## Al (fcc, heat of atomization)
Lab-measured results
cohesive energy: 326 kJ/mol

## P (standard atomisation enthalpy at 298 K, 298.15 K)
Lab-measured results
cohesive energy: 314.6 kJ/mol